Measurements on KAlSi3O8 (P-1, at 589 nm, microcline, least principal value) yield a refractive index of 1.518. Measurements on Y3Sc2Ga3O12 (Ia-3d, at 1060 nm, garnet, lightly Cr,Nd-doped) yield a refractive index of 1.926.